Reported measurements

Fe (400 K) by measurement -> thermal conductivity 69.5 W/(m K)
AlN (P63mc, ceramic, wurtzite, highest grade, 298 K) by measurement -> thermal conductivity 270 W/(m K)
ZrO2 (ceramic, typical technical grade) by measurement -> thermal conductivity 2 W/(m K)
Sr0.9La0.1TiO3 (ceramic, n-type, Bi2O3 added in synthesis, 600 K) by measurement -> thermal conductivity 1.929 W/(m K)
FeSi2 (Mn-doped, p-type, 800 K) by measurement -> thermal conductivity 4 W/(m K)
Zn (commercial purity) by measurement -> thermal conductivity 107.3 W/(m K)
GaSb (1.5e+17 carriers per cm³, p-type, 150 K) by measurement -> thermal conductivity 85 W/(m K)
Cu (99.9% pure, 473 K) by measurement -> thermal conductivity 372 W/(m K)
Cu50Zr50 (amorphous, total, derived from measured thermal diffusivity, 298 K) by measurement -> thermal conductivity 6.4 W/(m K)
Al6Si2O13 (mullite, 373 K) by measurement -> thermal conductivity 5.86 W/(m K)
Sn (superconducting state; typical value, depends on purity and specimen size, 1 K) by measurement -> thermal conductivity 150 W/(m K)
UO2 (O/U 2.00, 5.3% porosity, 1270 K) by measurement -> thermal conductivity 3.06 W/(m K)
B (293 K) by measurement -> thermal conductivity 29 W/(m K)
IrSb3 (Im-3, polycrystal, skutterudite, hot-pressed, 98% dense, 298 K) by measurement -> thermal conductivity 16 W/(m K)
Mg2SiO4 (ceramic, forsterite, 298 K) by measurement -> thermal conductivity 3 W/(m K)
Ge (from smoothed fit to data, 1000 K) by measurement -> thermal conductivity 18.636 W/(m K)
Ti (α, hcp) by measurement -> thermal conductivity 17.16 W/(m K)
LiYF4 (I41/a, 300 K) by measurement -> thermal conductivity 6.3 W/(m K)
Bi (hexagonal, 300 K) by measurement -> thermal conductivity 8 W/(m K)
Ge52Te48 (bulk sample) by measurement -> thermal conductivity 2.7 W/(m K)
Fe (573 K) by measurement -> thermal conductivity 56.3 W/(m K)
CrN (fcc) by measurement -> thermal conductivity 11.72 W/(m K)
PbTe (300 K) by measurement -> thermal conductivity 2.3 W/(m K)
MgF2 (P42/mnm, rutile, along c, 300 K) by measurement -> thermal conductivity 21 W/(m K)
Tl (pure, 173 K) by measurement -> thermal conductivity 54.4 W/(m K)
BeO (300 K) by measurement -> thermal conductivity 272.1 W/(m K)
ZnO (ceramic, approximate, gel combustion powder, 1073 K) by measurement -> thermal conductivity 9.4 W/(m K)
Al2O3 (ceramic, nominally 99.5% pure, 293 K) by measurement -> thermal conductivity 31.4 W/(m K)
Zr1.04N (ceramic, 89% dense, 500 K) by measurement -> thermal conductivity 12 W/(m K)
Mg2SiO4 (ceramic, forsterite, 4.4% porosity, 800 K) by measurement -> thermal conductivity 3.8 W/(m K)
Eu (298 K) by measurement -> thermal conductivity 13.8 W/(m K)
Gd (298 K) by measurement -> thermal conductivity 9.9 W/(m K)